Values from experiment

composition	saturation moment per atom (measured) [μB]
TiCrIr2B2 (at 5 T, 2 K)	0.0083
Pr2Co13Mn4 (77 K)	1.26
Rb(Zn0.83Li0.10Mn0.07)4As3 (along c, 5 K)	0.0455
Fe0.925Ir0.075	2.28
PdCo (extrapolated to 0 K and infinite field, 0 K)	1.16
GdTiO3 (saturation at 6.0 T, 4.2 K)	1.2
Ce0.6Nd0.4Al2 (4.2 K)	0.39
TbCo4B	0.83